Laboratory data

compound & method & unit cell \\
\hline
SnS (herzenbergite, germanium sulfide type) & experiment & a = 4.328 Å, b = 11.19 Å, c = 3.978 Å \\
Co2GeO4 (Fd-3m, spinel) & experiment & a = 8.318 Å \\
LiBi (P4/mmm, tetragonally distorted CsCl (AuCu type)) & experiment & c = 4.247 Å \\
HfGeO4 (I41/a, scheelite) & experiment & a = 4.862 Å \\